Measured properties

According to lab measurements, Cs2NaLuBr6 (Fm-3m, elpasolite (cubic K2NaAlF6 type)) has a unit cell of a = 11.233 Å.
In the laboratory, LiEu9(SiO4)6O2 (P63/m, powder, apatite) shows a unit cell of a = 9.437 Å, c = 6.876 Å.